Values from experiment

Ca3(SO4)(CO3)Si(OH)6(H2O)12 (P63, thaumasite, measured specific gravity) by measurement -> density 1.881 g/cm³
Pu (I4/mmm, δ', body-centered tetragonal, high-temperature phase) by measurement -> density 16 g/cm³
Ca5(PO4)3(OH) (P63/m, hydroxyapatite) by measurement -> density 3.15 g/cm³
Dy (298 K) by measurement -> density 8.552 g/cm³
Cu8Pd75.808Si16.192 (amorphous) by measurement -> density 10.44 g/cm³
UMo5O12(OH)10 (mourite) by measurement -> density 4.17 g/cm³
Mo3Si by measurement -> density 8.9 g/cm³
SiO2 (amorphous, quartz amorphised by neutron irradiation, 1.5e20 cm-2) by measurement -> density 2.26 g/cm³
Al2O3 (R-3c, corundum, specific gravity of natural mineral) by measurement -> density 4 g/cm³
CuErPbS3 (orthorhombic) by measurement -> density 6.9 g/cm³
Fe4(PO4)3(OH)3(H2O)5 (tinticite, measured specific gravity) by measurement -> density 2.94 g/cm³
BeO (ceramic, true density) by measurement -> density 3 g/cm³
NaCa2(SiO3)3H (pectolite, specific gravity of mineral) by measurement -> density 2.9 g/cm³
Cu1.94Mg1.06Ba6Sn4S16 (calculated from X-ray cell) by measurement -> density 4.215 g/cm³
Pt0.761Ru0.239 by measurement -> density 19.06 g/cm³
Na2(Si3Al2)O10(H2O)2 (natrolite) by measurement -> density 2.3 g/cm³
CsBr (Pm-3m, CsCl structure) by measurement -> density 4.456 g/cm³
K0.25VO0.75F2.25 (hexagonal bronze, approximate composition) by measurement -> density 3.29 g/cm³
HfO2 (monoclinic, 298 K) by measurement -> density 10.108 g/cm³
NaAlSi2O6 (jadeite, monoclinic) by measurement -> density 3.42 g/cm³
AgDyTe2 (trigonal, CuScS2 type) by measurement -> density 7.72 g/cm³
UAl2 (fcc) by measurement -> density 8.14 g/cm³
MgSiO3 (Pbca, enstatite, calculated from X-ray cell) by measurement -> density 3.194 g/cm³
NaAl11O17 (P63/mmc, β-alumina, composition Na2O·(8-11)Al2O3) by measurement -> density 3.24 g/cm³